Researchers measured Co (powder, initial heat, metal powder, for H2) and found that its heat of adsorption is 19 kcal/mol. When Pd ((111) face, initial value, falls to 32 with coverage, for CO, 298 K) is measured, the heat of adsorption is 34 kcal/mol. When Ni (film, evaporated film, initial heat, for O2, 298 K) is measured, the heat of adsorption is 107 kcal/mol. Researchers measured C (powder, graphite, isosteric, zero-coverage limit, graphitized carbon black, for CHCl3, 372 to 463 K) and found that its heat of adsorption is 8 kcal/mol. Researchers measured C (powder, graphite, graphitized carbon black (Sterling MT), for benzene C6H6) and found that its heat of adsorption is 9.8 kcal/mol. When Fe ((111) face, for N2) is measured, the heat of adsorption is 51 kcal/mol. Researchers measured W ((013) face, initial heat, for H2) and found that its heat of adsorption is 33 kcal/mol. Researchers measured Rh (film, evaporated film, initial heat, for O2, 298 K) and found that its heat of adsorption is 100 kcal/mol. Researchers measured Mo ((110) face, metal-N bond energy, per N atom relative to free N atoms, for N) and found that its heat of adsorption is 153 kcal/mol. When Pd ((111) face, binding energy of adsorbate to surface, for O) is measured, the heat of adsorption is 87 kcal/mol. Researchers measured Fe (catalyst, differential heat constant with coverage, for NH3, 273 to 293 K) and found that its heat of adsorption is 18 kcal/mol. Researchers measured Fe (film, initial heat, for CO) and found that its heat of adsorption is 45 kcal/mol. When Pd ((111) face, fcc, for NO) is measured, the heat of adsorption is 31 kcal/mol. Researchers measured Au (gas phase, for CO) and found that its heat of adsorption is 9 kcal/mol. Researchers measured W (film, initial heat, for N2, 298 K) and found that its heat of adsorption is 95 kcal/mol. When Pd ((311) face, initial, extrapolated to zero coverage, for CO) is measured, the heat of adsorption is 35 kcal/mol. Researchers measured Cu (active catalyst sintered at 200 C to constant value, for H2) and found that its heat of adsorption is 9 kcal/mol. Researchers measured Rh (film, initial value, for CO, 273 K) and found that its heat of adsorption is 46 kcal/mol. Researchers measured Pt ((111) face, terrace sites, low coverage, for CO) and found that its heat of adsorption is 27 kcal/mol. When Fe (film, for CO, 298 K) is measured, the heat of adsorption is 32 kcal/mol. When Rh (film, evaporated film, initial heat at zero coverage, for H2, 298 K) is measured, the heat of adsorption is 26 kcal/mol. When W (dilute layer, chemisorption, for CO2) is measured, the heat of adsorption is 122 kcal/mol. When C (powder, graphite, graphitized carbon black, isosteric heat, for trans-hept-3-ene) is measured, the heat of adsorption is 10.7 kcal/mol. Researchers measured Cu (film, chemisorption, low coverage, for C2H2, 298 K) and found that its heat of adsorption is 19 kcal/mol.